Reported measurements

When Mg1.82Fe0.18SiO4 (olivine, 298 K) is measured, the elastic constant C23 is 78 GPa. When KAl3Si3O10(OH)2 (muscovite, 298 K) is measured, the elastic constant C23 is 22 GPa.